Laboratory data

Experiments find that Te (P3121, at 700 nm, trigonal, in the basal plane) has a reflectance of 56 %.
Experiments find that SiC (at 670 nm) has a reflectance of 20 %.
Experiment gives Sb (at 9000 nm, polished, near-normal incidence) a reflectance of 72 %.
Experiment gives Cu (film, at 1500 nm, freshly evaporated mirror coating, normal incidence) a reflectance of 98 %.
Experiments find that Ag (at 1980 nm, 298 K) has a reflectance of 99 %.
Experiments find that K (at 454.6 nm) has a reflectance of 91 %.
Experiments find that Pt (film, at 650 nm) has a reflectance of 68 %.
Experiments find that Pb14As6S23 (P21/m, at 640 nm, jordanite, R2, higher polarised reflectance) has a reflectance of 40 %.